Laboratory data

When Fe is measured, the mean surface energy is 2.4 J/m².
When Al2O3 (approximate typical value) is measured, the mean surface energy is 1 J/m².
When Al2O3 (α (corundum)) is measured, the mean surface energy is 2.6 J/m².
Researchers measured Ni (in argon) and found that its mean surface energy is 1.7 J/m².